Laboratory data

[experimental] Al2O3 (ceramic, sintered body, density not fully theoretical, 293 K): Young's modulus = 343 GPa
[experimental] Y2Si2O7 (ceramic, γ, indentation modulus, 94% dense, about 7 vol% excess silica): Young's modulus = 165 GPa
[experimental] SiC (ceramic, α, solid-state sintered, no glassy grain boundary phase): Young's modulus = 440 GPa
[experimental] Co0.4Ni0.6 (film, electrodeposited): Young's modulus = 199 GPa
[experimental] BP (F-43m): Young's modulus = 324 GPa
[experimental] H2O (P63/mmc, ice Ih, isothermal, 268 K): Young's modulus = 9.5 GPa
[experimental] Si3N4: Young's modulus = 270 GPa
[experimental] TiB2 (film, 2.5 um sputtered coating on WC-Co): Young's modulus = 472 GPa